Values from experiment

When Gd2O3 (B-type) is measured, the unit cell is a = 14.08 Å, b = 3.571 Å, c = 8.764 Å. When MoU2 (δ, body-centred tetragonal) is measured, the unit cell is a = 3.427 Å, c = 9.854 Å.